Reported measurements

Researchers measured SrFe10SnZnO19 (powder, hexagonal ferrite, 4f2 octahedral site, for Fe, 293 K) and found that its hyperfine field is 48.32 T.
When Cu0.6Zn0.4Fe2O4 (spinel, B-site, for Fe, 298 K) is measured, the hyperfine field is 44 T.